compound	Young's modulus (measured) [GPa]
SiC (ceramic, α, pressureless-sintered, 298 K)	410
Ti (polycrystal, rapidly solidified, hot pressed, forged and rolled or annealed, 298 K)	90
ZnS	77
Ti0.6971Nb0.2372Zr0.0483Ta0.0174 (polycrystal, β (bcc), solution treated, Ti-35Nb-7Zr-5Ta by mass%)	55
Fe (298 K)	212
Mg (P63/mmc, hcp)	44.82
Fe (Fm-3m, austenite (fcc), 1185 K)	120
Ti (bulk reference value, conventional grain size)	120
Ti (α, close-packed hexagonal)	106
SiO2 (amorphous, fused silica)	69.3
Ni (fcc)	199.5
Ti0.75Zr0.25NiSn (polycrystal, half-Heusler)	178.2
Si (film, LPCVD polycrystalline film, in situ phosphorus-doped, annealed at 1050 C)	130
SiC (CVD)	466
SiO2 (amorphous, film, thermal dry growth)	69
CdTe (approximate value)	45